{"formula": "Bi2Se3 (film, Se-deficient, Bi-rich, c-axis-oriented film on InP(111))", "source": "lab-measured", "nanoindentation hardness [GPa]": 5.4}
{"formula": "Cr (50 mN load)", "source": "lab-measured", "nanoindentation hardness [GPa]": 2.63}
{"formula": "C (amorphous, film, diamond-like carbon, pulsed-laser deposited, high laser fluence)", "source": "lab-measured", "nanoindentation hardness [GPa]": 88}
{"formula": "Si3N4 (amorphous, film, sputtered, 298 K)", "source": "lab-measured", "nanoindentation hardness [GPa]": 21}
{"formula": "Bi2Te3 (film, 200 nm nanocrystalline PLD film, grown at 2.0e-3 Torr He, grain size 20 nm)", "source": "lab-measured", "nanoindentation hardness [GPa]": 4.02}
{"formula": "CrN (Fm-3m, film, NaCl type, nanocrystalline vacuum-arc coating, contains X-ray amorphous phase)", "source": "lab-measured", "nanoindentation hardness [GPa]": 20}
{"formula": "Gd2Zr2O7 (ceramic, disordered fluorite, pressureless sintered)", "source": "lab-measured", "nanoindentation hardness [GPa]": 16.6}
{"formula": "Si ((100) face)", "source": "lab-measured", "nanoindentation hardness [GPa]": 11}
{"formula": "SiC (F-43m, film, 3C, polycrystalline film on Si)", "source": "lab-measured", "nanoindentation hardness [GPa]": 33.5}
{"formula": "Si ((100) face)", "source": "lab-measured", "nanoindentation hardness [GPa]": 11.5}
{"formula": "Mo2N (film, fcc)", "source": "lab-measured", "nanoindentation hardness [GPa]": 26}
{"formula": "TiN (film, fcc, 298 K)", "source": "lab-measured", "nanoindentation hardness [GPa]": 21}